Laboratory data

compound & method & melting point [°C] \\
\hline
S (powder, approximate) & experiment & 115 \\
Ta (bcc) & experiment & 3017 \\
ZrO2 (cubic fluorite) & experiment & 2680 \\
Na3AlF6 & experiment & 1010 \\